- Te (in the basal plane, 298 K): electronic permittivity (lab-measured) 23
- EuS (Fm-3m, rocksalt, 298 K): electronic permittivity (lab-measured) 4.7
- As2S3 (along a): electronic permittivity (lab-measured) 8.8
- BaF2 (Fm-3m, fluorite): electronic permittivity (lab-measured) 2.2
- C (diamond): electronic permittivity (lab-measured) 5.9
- Ge (Fd-3m, diamond, square of refractive index, 300 K): electronic permittivity (lab-measured) 16
- NaCl: electronic permittivity (lab-measured) 2.3
- LiBr: electronic permittivity (lab-measured) 3.2
- NaCl: electronic permittivity (lab-measured) 2.3
- GaP: electronic permittivity (lab-measured) 9.1
- Cr2O3 (from n squared): electronic permittivity (lab-measured) 6.5
- RbBr (from n squared): electronic permittivity (lab-measured) 2.3